Values from experiment

Fe (bcc, calculated from X-ray data) | experimental | density 7.9 g/cm³
Sc4Rh7Ge6 (Im-3m, U4Re7Si6 type, 293 K) | experimental | density 8.3 g/cm³
Au (293 K) | experimental | density 19 g/cm³
Cr11Ge8 | experimental | density 7.5 g/cm³
Bi2Te3 (tellurobismuthite) | experimental | density 7.7 g/cm³
PbS (galena, 298 K) | experimental | density 7.6 g/cm³
Pr2(SO4)3(H2O)8 (monoclinic) | experimental | density 2.8 g/cm³
Ca5Ta2TiO12 (Pnma, ceramic, orthorhombic perovskite, theoretical X-ray density) | experimental | density 5.4 g/cm³
Na0.3Ca0.7Al1.7Si2.3O8 (plagioclase, 1753 K) | experimental | density 2.6 g/cm³
Ag (electrolytic, 298 K) | experimental | density 10 g/cm³
CsIn2(PO4)(HPO4)2(H2O)2 (calculated from X-ray cell) | experimental | density 3.8 g/cm³
Rb2CeO3 (R-3m, powder, high-temperature, α-NaFeO2 type) | experimental | density 4.9 g/cm³
LiI(H2O) | experimental | density 3.1 g/cm³
KAlSi3O8 (adularia, specific gravity of mineral) | experimental | density 2.6 g/cm³
Cs2Pt(CN)4(H2O) (P61) | experimental | density 3.7 g/cm³
MnSO4(H2O)1 (szmikite) | experimental | density 2.9 g/cm³
RbN3 (tetragonal, 298 K) | experimental | density 2.8 g/cm³
Pu (β, monoclinic, phase stable at 122-207 C) | experimental | density 18 g/cm³
ThB6 (cubic, theoretical density) | experimental | density 7.1 g/cm³
Rh (printed as specific gravity) | experimental | density 12 g/cm³
NaLi1.5Al7.5(BO3)3Si6O18(OH)4 (R3m, elbaite) | experimental | density 2.9 g/cm³
SiO2 (amorphous, fused quartz fibre, 99.999% SiO2) | experimental | density 2.1 g/cm³
Mn7SbAsO12 (Imma, manganostibite, X-ray density for ideal formula) | experimental | density 5.1 g/cm³
Al2SiO5 (Pnma, sillimanite, natural mineral, typical average) | experimental | density 3.2 g/cm³
CeAl3 | experimental | density 4.3 g/cm³
SiO2 (tridymite, specific gravity) | experimental | density 2.3 g/cm³
KBaBP2O8 (tetragonal, calculated from X-ray cell) | experimental | density 3.4 g/cm³
K10Zn4Ge4S17 (cubic, 153 K) | experimental | density 2.6 g/cm³
InAs (cubic, 300 K) | experimental | density 5.7 g/cm³
Pd5Al3 | experimental | density 9.1 g/cm³
Ce (Im-3m, δ, bcc, high-temperature phase) | experimental | density 6.7 g/cm³
CaSb4O4(SO4)2(OH)2(H2O)2 (C2/c, peretaite, measured specific gravity) | experimental | density 4 g/cm³